Reported measurements

Researchers measured AgInSe2 (5e+17 carriers per cm³, n-type, annealed under minimal Se pressure, 300 K) and found that its electron mobility is 600 cm²/(V s).
When SnO2 (film, 2.2e+20 carriers per cm³, F-doped, CVD at 250 C) is measured, the electron mobility is 41.2 cm²/(V s).